Measured properties

NiO (α, 298 K) | experimental | formation enthalpy -240.6 kJ/mol
GaAs (cubic) | experimental | formation enthalpy -72 kJ/mol
Cr2N (adopted from combustion calorimetry and nitrogen equilibrium pressures, 298.15 K) | experimental | formation enthalpy -125.52 kJ/mol
LiI(H2O)3 (P63/mmc, H4_18 type, 298 K) | experimental | formation enthalpy -1192 kJ/mol
CdMg (298 K) | experimental | formation enthalpy -16.7 kJ/mol
NaCN (Fm-3m, B1, 298 K) | experimental | formation enthalpy -90.7 kJ/mol
MoS2 (P63/mmc, molybdenite, C7, 298.15 K) | experimental | formation enthalpy -276.1 kJ/mol
SrH2 (orthorhombic) | experimental | formation enthalpy -176.8 kJ/mol
RbI (298 K) | experimental | formation enthalpy -328.7 kJ/mol
K2O4 (298.15 K) | experimental | formation enthalpy -561 kJ/mol
WCl2 | experimental | formation enthalpy -256 kJ/mol
LiCl(H2O) | experimental | formation enthalpy -713 kJ/mol
FeAl2O4 (hercynite, 298 K) | experimental | formation enthalpy -1966.5 kJ/mol
Hg2SO4 (298 K) | experimental | formation enthalpy -741.1 kJ/mol
Fe0.947O (Fm-3m, wüstite, 298 K) | experimental | formation enthalpy -266.3 kJ/mol
KF (cubic, 298 K) | experimental | formation enthalpy -566.1 kJ/mol
Na2SO3 (hexagonal, 298 K) | experimental | formation enthalpy -1095 kJ/mol
HgBr2 (orthorhombic, 298.15 K) | experimental | formation enthalpy -166.2 kJ/mol
CrN (fcc, 298 K) | experimental | formation enthalpy -123.5 kJ/mol
NaO2 (298 K) | experimental | formation enthalpy -261.7 kJ/mol
NbOCl3 (298 K) | experimental | formation enthalpy -887 kJ/mol
CdBr2(NH3)6 | experimental | formation enthalpy -920 kJ/mol
Tm2O3 (cubic, 298 K) | experimental | formation enthalpy -1888.7 kJ/mol
Be3N2 (298 K) | experimental | formation enthalpy -558.6 kJ/mol